Experimental results

When TiN0.85 (93 to 300 K) is measured, the linear thermal expansion coefficient is 3.58 10⁻⁶/K.
When Re (along c, 293 to 1200 K) is measured, the linear thermal expansion coefficient is 6.25 10⁻⁶/K.
Researchers measured Al2O3 (ceramic, sintered, 99.5% purity) and found that its linear thermal expansion coefficient is 6.3 10⁻⁶/K.
Researchers measured Sb (293 K) and found that its linear thermal expansion coefficient is 9.76 10⁻⁶/K.
Researchers measured Al (473 K) and found that its linear thermal expansion coefficient is 26 10⁻⁶/K.
Researchers measured Th0.8Gd0.2O1.9 (293 to 1473 K) and found that its linear thermal expansion coefficient is 9.11 10⁻⁶/K.
When LiNbO3 (R3c, congruent composition, along c, 298 K) is measured, the linear thermal expansion coefficient is 4.8 10⁻⁶/K.
Researchers measured LiB3O5 (Pna21, x, y, z axes as labelled in source, along x) and found that its linear thermal expansion coefficient is 108 10⁻⁶/K.
When ZnTe (300 K) is measured, the linear thermal expansion coefficient is 8.29 10⁻⁶/K.
When Ga (orthorhombic, along a) is measured, the linear thermal expansion coefficient is 11 10⁻⁶/K.
Researchers measured Si3N4 (P31c, α, mean) and found that its linear thermal expansion coefficient is 3 10⁻⁶/K.
When ScB2 (P6/mmm, AlB2 type, along c, 293 to 873 K) is measured, the linear thermal expansion coefficient is 7.6 10⁻⁶/K.
When Co (4 K) is measured, the linear thermal expansion coefficient is 0.011 10⁻⁶/K.
When Th0.7Gd0.3O1.85 (293 to 1473 K) is measured, the linear thermal expansion coefficient is 8.83 10⁻⁶/K.
Researchers measured Al2O3 (ruby, ruby, 0.05 wt% Cr, 293 to 323 K) and found that its linear thermal expansion coefficient is 5.8 10⁻⁶/K.
Researchers measured Ti3Si0.25Ge0.75C2 (average over a and c axes) and found that its linear thermal expansion coefficient is 9.6 10⁻⁶/K.
When Si3N4 (P31c, α, along c, 273 to 773 K) is measured, the linear thermal expansion coefficient is 3.14 10⁻⁶/K.
When Cr0.944Fe0.056 (film, electrodeposited, 6% Fe taken as weight percent, 293 to 473 K) is measured, the linear thermal expansion coefficient is 8.8 10⁻⁶/K.
When W2C (290 to 543 K) is measured, the linear thermal expansion coefficient is 5.8 10⁻⁶/K.
Researchers measured Na3.3Zr2Si2.3P0.7O12 (NaSICON, along c, 298 to 1273 K) and found that its linear thermal expansion coefficient is 13.21 10⁻⁶/K.
When RbBr (Fm-3m, rock-salt, 3.493 K) is measured, the linear thermal expansion coefficient is -0.0013 10⁻⁶/K.
Researchers measured BeCr2O4 (298 to 773 K) and found that its linear thermal expansion coefficient is 6.74 10⁻⁶/K.
Researchers measured Pt (1814 K) and found that its linear thermal expansion coefficient is 14.6 10⁻⁶/K.
Researchers measured KCl (500 K) and found that its linear thermal expansion coefficient is 44.4 10⁻⁶/K.